Reported measurements

When InBi0.04Sb0.96 (film, extrapolated to 0 K from Hall data above 275 K, epilayer on GaAs, intrinsic carrier activation, 0 K) is measured, the band gap is 0.19 eV.
Researchers measured GaN (F-43m, zincblende, direct, 300 K) and found that its band gap is 3.24 eV.
Researchers measured As2Se3 (P21/c) and found that its band gap is 1.85 eV.
When Ga2O3 (C2/m, β, approximate value) is measured, the band gap is 4.8 eV.
Researchers measured SnO (indirect) and found that its band gap is 0.5 eV.
When InAs (low temperature) is measured, the band gap is 0.42 eV.
Researchers measured CdTe (from temperature dependence of conductivity, 820-1350 K, intrinsic electrical conductivity) and found that its band gap is 1.58 eV.
Researchers measured Si (indirect, optical absorption, 298 K) and found that its band gap is 1.09 eV.
When CdSe (P63mc, wurtzite, 300 K) is measured, the band gap is 1.67 eV.
Researchers measured CuInSe2 (luminescence, 77 K) and found that its band gap is 1.05 eV.
When V4O7 is measured, the band gap is 0.15 eV.
Researchers measured GaN (P63mc, film, wurtzite, direct, n-type, on sapphire, photoreflectance, 298 K) and found that its band gap is 3.4 eV.
When GaN (F-43m, zinc blende, direct, 300 K) is measured, the band gap is 3.2 eV.
Researchers measured AgGaS2 (I-42d, chalcopyrite, 300 K) and found that its band gap is 2.73 eV.
When NaI (Tl-doped scintillator) is measured, the band gap is 5.9 eV.
When SrNbO2N (perovskite) is measured, the band gap is 1.8 eV.
When RbBr (Fm-3m, NaCl type) is measured, the band gap is 7.7 eV.
Researchers measured Ga0.5In0.5P (disordered alloy, approximate, 11 K) and found that its band gap is 1.98 eV.
Researchers measured Ce2SiS5 (monoclinic) and found that its band gap is 2.34 eV.
Researchers measured AlAs (F-43m, zincblende, indirect, excitonic gap, photoluminescence, 300 K) and found that its band gap is 2.15 eV.
Researchers measured Tl2Ge2S5 and found that its band gap is 2.6 eV.
Researchers measured AlN (P63mc, wurtzite, direct, 300 K) and found that its band gap is 6.12 eV.
Researchers measured PbSe (Fm-3m, NaCl type, direct, approximate, optical absorption, 300 K) and found that its band gap is 0.28 eV.
When PbS (bulk value) is measured, the band gap is 0.41 eV.
When GaAs (direct) is measured, the band gap is 1.46 eV.
When La4CaTi5O17 (powder) is measured, the band gap is 3.8 eV.
Researchers measured GaAs (direct, 298 K) and found that its band gap is 1.42 eV.
When InP (low temperature, near 0 K) is measured, the band gap is 1.42 eV.
When MgTe is measured, the band gap is 3.49 eV.
Researchers measured TlGaSnSe4 (monoclinic) and found that its band gap is 1.95 eV.
Researchers measured AlN (P63mc, wurtzite, direct, 300 K) and found that its band gap is 6.04 eV.
Researchers measured CuInSe2 (film, selenized electrodeposited Cu-In layers) and found that its band gap is 1.03 eV.